Laboratory data

SrCr2O7 (P42/nmc, Cr(1), terminal O, trans to bridging O, for Cr-O) by measurement -> bond length 1.68 Å
KCl (Fm-3m, NaCl structure, for K-Cl, 298 K) by measurement -> bond length 3.1464 Å
K2Pd(SO3)2(H2O) (for Pd-S) by measurement -> bond length 2.241 Å
Mg2SiO4 (β, mean over SiO4 tetrahedron, for Si-O) by measurement -> bond length 1.64 Å
MnSc2S4 (Fd-3m, spinel, for Sc-S) by measurement -> bond length 2.58 Å
CuBr (4-coordinated Cu, for Cu-Br) by measurement -> bond length 2.46 Å
Y3Al5O12 (mean Y-O distance, for Y-O) by measurement -> bond length 2.367 Å
Ni(OH)2 (mean metal-oxygen distance in coordination shell, for Ni-O) by measurement -> bond length 2.04 Å
RbVI3 (intrachain metal-metal distance, for V-V) by measurement -> bond length 3.404 Å
HgK (aP8, for Hg-Hg) by measurement -> bond length 3.02 Å
HgF2 (for Hg-F) by measurement -> bond length 2.399 Å
Ca2P2O7 (α, mean over all PO4 tetrahedra, for P-O) by measurement -> bond length 1.534 Å
NbS2Cl2 (monoclinic, longer pair of bonds, for Nb-Cl) by measurement -> bond length 2.62 Å
Na1.72Al10.66Li0.30O17 (R-3m, beta″ alumina, mean, tetrahedral Al(2) site shared with Li, for Al-O) by measurement -> bond length 1.85 Å
V3O5 (monoclinic, semiconducting, mean over the smaller third of the octahedra, for V-O, 298 K) by measurement -> bond length 1.99 Å
Sr2Fe0.92V0.08MoO6 (I4/m, powder, double perovskite, Fe-O(2), 4 bonds per octahedron, for Fe-O, 300 K) by measurement -> bond length 1.98 Å
K2(Pt(CN)4)Br0.30(H2O)3 (P4mm, intrachain, for Pt-Pt) by measurement -> bond length 2.89 Å
NiAs (P63/mmc, NiAs type, for Ni-Ni, along c) by measurement -> bond length 2.52 Å
Tl2Mn2O7 (pyrochlore, for Mn-O) by measurement -> bond length 1.9 Å
GaN (for Ga-N) by measurement -> bond length 1.94 Å
RbMnCl3(H2O)2 (Pcca, α, for Mn-O) by measurement -> bond length 2.177 Å
ZrCl3 (powder, β, hexagonal, for Zr-Cl) by measurement -> bond length 2.55 Å
CrO2 (P42/mnm, rutile, two of the six Cr-O bonds, for Cr-O) by measurement -> bond length 1.882 Å
IrP3 (Im-3, skutterudite, shorter edge of pnicogen ring, for P-P) by measurement -> bond length 2.233 Å